{"formula": "TiN (from free-energy function at 298.15 K, 298.15 K)", "source": "measured", "standard entropy [J/(mol K)]": 30.3}
{"formula": "Li (298 K)", "source": "measured", "standard entropy [J/(mol K)]": 27.98}